Experiments find that Sb (film, electrodeposited from cyanide solution) has a microindentation hardness of 200 kgf/mm². Experiment gives CrSi2 (P6222, C40, 100 g load) a microindentation hardness of 1100 kgf/mm². Experiment gives VC0.91 (carbide phase in Co-cemented carbide) a microindentation hardness of 2250 kgf/mm². Experiments find that Mo2B (tetragonal) has a microindentation hardness of 1200 kgf/mm². Experiments find that Zr0.65Y0.6Pr0.1O2.35 (Fm-3m, cubic fluorite) has a microindentation hardness of 1240 kgf/mm². Experiments find that WC has a microindentation hardness of 2050 kgf/mm². Experiments find that WB (50 g load) has a microindentation hardness of 3750 kgf/mm². Experiment gives NdB6 (load 70 g) a microindentation hardness of 2540 kgf/mm². Experiment gives Fe3C (approximate value) a microindentation hardness of 860 kgf/mm². Experiments find that CuAu (ordered, 20 g load, 30 s dwell, 673 K) has a microindentation hardness of 116 kgf/mm². Experiments find that SiC (α) has a microindentation hardness of 3340 kgf/mm². Experiments find that Mo2B (load 50 g) has a microindentation hardness of 2500 kgf/mm². Experiments find that CdGeP2 has a microindentation hardness of 850 kgf/mm². Experiment gives LaSi2 (load 50 g) a microindentation hardness of 340 kgf/mm². Experiments find that Zn (polycrystal, phase grains in two-phase Nb-Zn alloy, 20-50 g load, 298 K) has a microindentation hardness of 69 kgf/mm². Experiments find that Nb0.994O0.006 (H50, oxygen dissolved in Nb wire) has a microindentation hardness of 150 kgf/mm². Experiment gives CrN (cubic) a microindentation hardness of 1090 kgf/mm². Experiment gives VB2 (hexagonal) a microindentation hardness of 2080 kgf/mm². Experiment gives NbC0.72 (load 50 g) a microindentation hardness of 2440 kgf/mm². Experiment gives U (film, electrodeposited, fused fluoride bath) a microindentation hardness of 230 kgf/mm². Experiment gives Ni3B (Pnma, polycrystal, Fe3C type, 50 g load, approximate value, annealed cast alloy) a microindentation hardness of 1140 kgf/mm². Experiments find that TaC (cubic) has a microindentation hardness of 1800 kgf/mm². Experiment gives ThO2 (cubic) a microindentation hardness of 945 kgf/mm². Experiment gives SiC (3C) a microindentation hardness of 3000 kgf/mm². Experiment gives Bi4Te7Ge a microindentation hardness of 30 kgf/mm². Experiments find that NbGe2 (polycrystal, hot-pressed) has a microindentation hardness of 745 kgf/mm². Experiments find that CrSi has a microindentation hardness of 1000 kgf/mm². Experiments find that ZrSi (Pnma, B27 orthorhombic, 100 g load) has a microindentation hardness of 1100 kgf/mm². Experiments find that Cu5Se4 (athabascaite, average) has a microindentation hardness of 78 kgf/mm². Experiments find that Ti5Si3 (P63/mcm, D8_8 hexagonal, 100 g load) has a microindentation hardness of 980 kgf/mm². Experiments find that Zr0.92Gd0.16O2.08 (tetragonal, load 200 g, along [111]) has a microindentation hardness of 1350 kgf/mm². Experiment gives W (film, evaporated thick deposit, deposited at 600 C, 298 K) a microindentation hardness of 720 kgf/mm².